[experimental] AlCl3 (hexagonal, previously fused solid, 298 K): density = 2.44 g/cm³
[experimental] Cu (commercially pure wrought copper, C10100-C10300, 293 K): density = 8.94 g/cm³